[measured] YMn6Sn6: magnetic order = antiferromagnetic
[measured] Tm (4,3,4,3 structure, moments along c, 4 K): magnetic order = ferrimagnetic
[measured] Ba2MgReO6 (double perovskite): magnetic order = ferromagnetic
[measured] Mn0.95Cu0.05 (γ): magnetic order = antiferromagnetic
[measured] Fe (Fm-3m, γ (fcc), large fcc precipitates in Cu matrix): magnetic order = antiferromagnetic
[measured] MnCr2O4 (spinel): magnetic order = ferrimagnetic
[measured] PrSn3 (Pm-3m, cubic): magnetic order = antiferromagnetic
[measured] Nd0.45Sr0.55MnO3 (Pnma, layered antiferromagnetic structure): magnetic order = antiferromagnetic
[measured] SmBa2Cu3O6.9 (rare-earth moment ordering): magnetic order = antiferromagnetic
[measured] ZnCr2Se4 (cubic, screw (helical) structure): magnetic order = antiferromagnetic
[measured] ErFeMn: magnetic order = ferrimagnetic
[measured] ZnFe2O4 (cubic spinel): magnetic order = antiferromagnetic
[measured] KCo2Se2 (I4/mmm, ThCr2Si2 type): magnetic order = ferromagnetic
[measured] CeRhIn5 (helical): magnetic order = antiferromagnetic
[measured] YbFe2 (Fd-3m, C15 Laves): magnetic order = ferrimagnetic
[measured] Ni (99.98% pure): magnetic order = ferromagnetic
[measured] CeFe10SiC0.5 (I41/amd, BaCd11 type): magnetic order = ferromagnetic
[measured] DyAl (weak field, metamagnetic, non-collinear): magnetic order = antiferromagnetic
[measured] UPdSb (P63/mmc, CaIn2 type): magnetic order = ferromagnetic
[measured] La0.7Ba0.3MnO3 (perovskite): magnetic order = ferromagnetic
[measured] GdMg: magnetic order = ferromagnetic
[measured] CoBr2 (metamagnet, easy-plane anisotropy): magnetic order = antiferromagnetic
[measured] FePt0.5Ir0.5 (powder, CuAuI type): magnetic order = antiferromagnetic
[measured] Na3RuO4: magnetic order = antiferromagnetic
[measured] Ca2RuO4 (canted, Mott insulator): magnetic order = antiferromagnetic
[measured] Cr (bcc, incommensurate spin-density wave): magnetic order = antiferromagnetic
[measured] Fe4(Fe(CN)6)3(H2O)14 (Prussian Blue): magnetic order = ferromagnetic
[measured] U(Co0.5Cu0.5)2Ge2 (I4/mmm, ThCr2Si2 type): magnetic order = antiferromagnetic
[measured] Er2Ir2O7 (Fd-3m, pyrochlore): magnetic order = antiferromagnetic
[measured] Fe (α (bcc), ferrite, very low carbon content): magnetic order = ferromagnetic
[measured] Yb3Pt4 (R-3): magnetic order = antiferromagnetic
[measured] Cu2MnIn (atomically ordered): magnetic order = ferromagnetic